Experimental results

NaAlSi2O6 (at 589 nm, jadeite, greatest principal value) | measured | refractive index 1.663
ZnS (P63mc, at 589 nm, wurtzite, least principal value) | measured | refractive index 2.356
CuCl (at 500 nm) | measured | refractive index 2.02
GeS2 (least principal value) | measured | refractive index 2.25
CaP2O6 (at 589 nm, uniaxial form, along c) | measured | refractive index 1.588
MgCO3 (R-3c, at 589 nm, magnesite, greatest principal value) | measured | refractive index 1.717
AgGaSe2 (at 1060 nm, along c, 293 K) | measured | refractive index 2.68
Mg2(PO4)(OH) (at 589 nm, holtedahlite, in the basal plane) | measured | refractive index 1.599